As measured, Y2O3 (ceramic, black, H2-treated, 99% purity, 0.5-4% porosity, 293 K) is found to have a thermal conductivity of 18.9 W/(m K). Al2SiO4F2 (topaz, 295 K) was studied experimentally, and its thermal conductivity equals 11.25 W/(m K). Bi (solid at melting point, 544 K) was studied experimentally, and its thermal conductivity equals 7.6 W/(m K). Li (bcc) was studied experimentally, and its thermal conductivity equals 84.8 W/(m K). Cr (293 K) was studied experimentally, and its thermal conductivity equals 97 W/(m K). As measured, Si3N4 (ceramic, hot-pressed, density 3.12 g/cm3, 298 K) is found to have a thermal conductivity of 29.31 W/(m K). Pt0.442Rh0.558 (60 wt% Pt, 40 wt% Rh, 1500 K) was studied experimentally, and its thermal conductivity equals 76 W/(m K). KAl2(AlSi3O10)(OH)2 (muscovite, natural mineral, parallel to cleavage plane, in the basal plane) was studied experimentally, and its thermal conductivity equals 3.64 W/(m K). As measured, U (depleted uranium, 298 K) is found to have a thermal conductivity of 29.4 W/(m K). Ti (293 K) was studied experimentally, and its thermal conductivity equals 18.8 W/(m K). Al2O3 (ceramic, 400 K) was studied experimentally, and its thermal conductivity equals 27.2 W/(m K). As measured, Co (approximate value) is found to have a thermal conductivity of 100 W/(m K). Ag (373 K) was studied experimentally, and its thermal conductivity equals 416.4 W/(m K). As measured, Al2O3 (ceramic, 373 K) is found to have a thermal conductivity of 28.4 W/(m K). V (300 K) was studied experimentally, and its thermal conductivity equals 30.6 W/(m K). HfSi2 (298 K) was studied experimentally, and its thermal conductivity equals 18 W/(m K). As measured, Yb (fcc, 293 K) is found to have a thermal conductivity of 33 W/(m K). As measured, SiO2 (amorphous, film, undoped plasma CVD oxide) is found to have a thermal conductivity of 1.2 W/(m K). As measured, SrHfO3 (polycrystal, perovskite type, corrected to 100% density, 298 K) is found to have a thermal conductivity of 5.2 W/(m K). As measured, C (graphite, pyrolytic graphite, perpendicular to layers, along c, 600 K) is found to have a thermal conductivity of 2.68 W/(m K). As measured, MgO (ceramic, sintered, 373 K) is found to have a thermal conductivity of 38 W/(m K). Pd (673 K) was studied experimentally, and its thermal conductivity equals 82.56 W/(m K). SiO2 (amorphous, vitreous, 298 K) was studied experimentally, and its thermal conductivity equals 1.6 W/(m K). Al2O3 (ceramic, 99.5% alumina, 3.89 g/cm3, 1073 K) was studied experimentally, and its thermal conductivity equals 6.28 W/(m K). Cd (pure, 373 K) was studied experimentally, and its thermal conductivity equals 89.91 W/(m K). As measured, TiC (film, CVD coating) is found to have a thermal conductivity of 17 W/(m K). TiB2 (ceramic) was studied experimentally, and its thermal conductivity equals 110 W/(m K). B (100 K) was studied experimentally, and its thermal conductivity equals 190 W/(m K). CaF2 (ceramic, 298 K) was studied experimentally, and its thermal conductivity equals 12 W/(m K). As measured, Pt (293 K) is found to have a thermal conductivity of 69.78 W/(m K). BN (ceramic, hexagonal, typical recommended value, 773 K) was studied experimentally, and its thermal conductivity equals 28 W/(m K). As measured, KH2PO4 (tetragonal, along c) is found to have a thermal conductivity of 1.21 W/(m K).